Experimental results

Mg2SiO4 (Pnma, forsterite, 30Si tracer, for Si, 1573 to 1973 K) by measurement -> activation energy of diffusion 376 kJ/mol
Fe0.6602Mn0.3398 (polycrystal, for Mn, 983 to 1573 K) by measurement -> activation energy of diffusion 242 kJ/mol
U (for Cu, 1060 to 1312 K) by measurement -> activation energy of diffusion 100.73 kJ/mol
V (Im-3m, bcc, for H) by measurement -> activation energy of diffusion 5.6 kJ/mol
AgCl (for Mn, 593 to 703 K) by measurement -> activation energy of diffusion 115.6 kJ/mol
AgBr (for Br) by measurement -> activation energy of diffusion 186.2 kJ/mol
Al0.0795Fe0.9205 (polycrystal, for Co) by measurement -> activation energy of diffusion 234.5 kJ/mol
Fe (Fm-3m, austenite (fcc), Mn in austenite, for Mn) by measurement -> activation energy of diffusion 276 kJ/mol